| formula | ordered moment [μB], experimental |
|---|---|
| Y2CoRuO6 (for Ru) | 0.51 |
| MnFe2O4 (spinel, mean moment per magnetic ion, equal on tetrahedral and octahedral sites, for Mn/Fe, 4.2 K) | 4.6 |
| Nd0.45Y0.55MnO3 (c component of cycloid only, for Mn, along c, 2 K) | 2.1 |
| Co3O4 (Fd-3m, spinel, extrapolated to 0 K, for Co) | 3.02 |
| Mn (I-43m, α-Mn, fourth of four inequivalent Mn sites, for Mn) | 0.25 |
| DySb (Fm-3m, NaCl type, zero field, tetragonally distorted, moment parallel to [001], for Dy, 6 K) | 9.5 |
| Mn1.9Cr0.1Sb0.95In0.05 (tetragonal, Mn II site, for Mn) | 3.7 |
| MnF3 (monoclinic, for Mn) | 4 |
| Ir0.49Mn0.51 (P4/mmm, tetragonal, for Ir, 290 K) | 0.2 |
| HoTiO3 (for Ho) | 8.1 |
| CeIn3 (for Ce) | 0.6 |
| PrCrO3 (orthorhombic perovskite, for Cr) | 2.5 |
| NpMn2 (polycrystal, Laves phase, approximate, in applied field, for Np, 5 K) | 0.3 |
| ErMn2Si2 (for Er) | 8.9 |
| MnAu (distorted CsCl type, for Mn) | 3.5 |
| BiFeO3 (approximate, for Fe) | 3.8 |